Reported measurements

Experiment gives V3As (Pm-3n, A15) a unit cell of a = 4.743 Å.